Sn (Fd-3m, α-Sn (grey tin), diamond cubic, E0 transition at zone centre) | experimental | gap (negative if inverted) -0.41 eV